[measured] Co2TiO4 (298 K): heat capacity = 160.48 J/(mol K)
[measured] Au (fcc, 298 K): heat capacity = 25.36 J/(mol K)
[measured] Ni (mean over 0 to 100 °C, 273 to 373 K): heat capacity = 27 J/(mol K)
[measured] VC (Fm-3m, B1): heat capacity = 32.3 J/(mol K)